{"formula": "HgS (red form, 298 K)", "source": "lab-measured", "standard entropy [J/(mol K)]": 82.4}
{"formula": "MnCl2 (hexagonal, 298 K)", "source": "lab-measured", "standard entropy [J/(mol K)]": 118.2}
{"formula": "CsNO3 (298 K)", "source": "lab-measured", "standard entropy [J/(mol K)]": 155}
{"formula": "Mn2O3 (bixbyite, 298 K)", "source": "lab-measured", "standard entropy [J/(mol K)]": 110.5}
{"formula": "Mg3Si4O10(OH)2 (talc, 298 K)", "source": "lab-measured", "standard entropy [J/(mol K)]": 260.7}
{"formula": "CoSO4(H2O)7 (298.15 K)", "source": "lab-measured", "standard entropy [J/(mol K)]": 406.05}
{"formula": "CsIO4 (298 K)", "source": "lab-measured", "standard entropy [J/(mol K)]": 184}
{"formula": "ZnSO4 (298 K)", "source": "lab-measured", "standard entropy [J/(mol K)]": 110}